Laboratory data

GaP0.43As0.57 (film, single-crystal epitaxial film, 300 K) | experimental | spin-orbit splitting of the valence band 0.242 eV
CdSe | experimental | spin-orbit splitting of the valence band 0.408 eV
ZnS (cubic) | experimental | spin-orbit splitting of the valence band 0.07 eV